Experimental results

CaCO3 (R-3c, calcite, displacement in (0001) plane, along c) by measurement -> transverse speed of sound 3.5 km/s
V (cubic, along [111], 298 K) by measurement -> transverse speed of sound 2.9 km/s
NaCl (Fm-3m, halite) by measurement -> transverse speed of sound 2.6 km/s
GaP (along [110]) by measurement -> transverse speed of sound 4.1 km/s
(Mn0.04Fe0.77Mg0.12Ca0.08)3Al2Si3O12 (Ia-3d, garnet, displacement along [001], along [100]) by measurement -> transverse speed of sound 4.5 km/s
ZnF2 (P42/mnm, rutile, Hill average of single-crystal constants, 298 K) by measurement -> transverse speed of sound 2.8 km/s
Mg1.86Fe0.14SiO4 (olivine, displacement along [010], along [100]) by measurement -> transverse speed of sound 4.9 km/s
Rb (quasi-isotropic, 298 K) by measurement -> transverse speed of sound 0.66 km/s
ZnO (along Y) by measurement -> transverse speed of sound 2.9 km/s
Na0.47Ca0.53Al1.53Si2.47O8 (plagioclase, displacement along [001], along [110]) by measurement -> transverse speed of sound 3 km/s
LiF (along [100], 298 K) by measurement -> transverse speed of sound 4.9 km/s
Ti (commercially pure) by measurement -> transverse speed of sound 3.1 km/s
AgBr (along [100], 293 K) by measurement -> transverse speed of sound 1.1 km/s
Be (polycrystal, up to 1.5 wt% BeO impurity) by measurement -> transverse speed of sound 9 km/s
Mg2SiO4 (Fd-3m, ringwoodite, anhydrous) by measurement -> transverse speed of sound 5.8 km/s
Bi12GeO20 (along [100], 298 K) by measurement -> transverse speed of sound 1.7 km/s